Reported measurements

| formula | bulk modulus [GPa], lab-measured |
|---|---|
| BeO (P63mc, wurtzite) | 249 |
| RbF (isothermal, 298 K) | 26.68 |
| GeTe | 49.9 |
| Li (isothermal) | 13.2 |